Ca2Mn2(OH)4B4O7(OH)2 (Pbam, at 589 nm, roweite, greatest principal value) by measurement -> refractive index 1.663
Na4P2O7(H2O)10 (at 535 nm, monoclinic, middle principal value) by measurement -> refractive index 1.4551
P4O10 (hexagonal) by measurement -> refractive index 1.47
MnWO4 (hübnerite, greatest principal value) by measurement -> refractive index 2.32
Fe2(SO4)3(H2O)6 (at 589 nm, lausenite, middle principal value) by measurement -> refractive index 1.628
H5CuF7(H2O)6 (at 589 nm, least principal value) by measurement -> refractive index 1.395
Mg0.06Fe1.94SiO4 (Pnma, at 589 nm, olivine, natural mineral, minor Mn and Ca, greatest principal value) by measurement -> refractive index 1.879
CdTe (at 10000 nm) by measurement -> refractive index 2.6
CdS (P63mc, at 589 nm, greenockite, along c, 293 K) by measurement -> refractive index 2.529
SiO2 (at 589 nm, α-cristobalite, single value listed) by measurement -> refractive index 1.48
Ca3Al2O6(H2O)18 (at 589 nm, least principal value) by measurement -> refractive index 1.479
ZnSe (film, approximate, at midpoint of transparency range) by measurement -> refractive index 2.55
MgO (at 361.17 nm, periclase, 296.45 K) by measurement -> refractive index 1.7732
Mg3Ce2(NO3)12(H2O)24 (at 589 nm, in the basal plane) by measurement -> refractive index 1.5249
CaI2 (at 589 nm, least principal value) by measurement -> refractive index 1.652
ZrO2 (at 589 nm, baddeleyite, mean over polarisations) by measurement -> refractive index 2.18
TlFe(SO4)2(H2O)12 (at 656 nm, alum, 288 to 290 K) by measurement -> refractive index 1.5194
NH4NaHPO4(H2O)4 (at 589 nm, monoclinic, middle principal value) by measurement -> refractive index 1.442
UPCl10 (at 589 nm, middle principal value) by measurement -> refractive index 1.7
Na3PO4(H2O)12 (at 589 nm, greatest principal value) by measurement -> refractive index 1.4524
Al4(OH)10SO4(H2O)10 (at 589 nm, least principal value) by measurement -> refractive index 1.463
SiO2 (at 532 nm, α-quartz, in the basal plane) by measurement -> refractive index 1.547
NaF (at 589 nm) by measurement -> refractive index 1.3
NiF2(HF)5(H2O)6 (at 589 nm, in the basal plane, 298 K) by measurement -> refractive index 1.392